| Crystal | Eg (eV) |
|---|---|
| NaSbO3 | 3.6 |
| Na3CuSnSe4 | 2.07 |
| Na8Pb2(Ge2S6)2 | 2.43 |
| Na | 0 |
| NaLa(WO4)2 | 4.07 |
| NaI | 5.9 |